Bandgap
- BaMnSnS4: 1.9 eV
- MnP4 (C2/c): 0.28 eV